Values from experiment

| compound | melting point [°C], experimental |
|---|---|
| NpCl3 (approximate) | 800 |
| AsF5 | -79 |
| Ir | 2455 |
| InP (F-43m, zincblende, under phosphorus dissociation pressure of 27 atm) | 1062 |